Experiment gives Mg(B0.9836C0.0164)2 (polycrystal, stearic acid doped tape, C content estimated from a axis, minor MgO) a superconducting temperature of 35.5 K. Experiment gives K3C60 (Fm-3m, fcc) a superconducting temperature of 19 K.